ZrSi2 (orthorhombic) | measured | melting point 1600 °C
Ar (solid) | measured | melting point -190 °C